formula & method & density [g/cm³] \\
\hline
Zr2Si & experiment & 5.99 \\
CrSi (P213, FeSi type) & experiment & 5.44 \\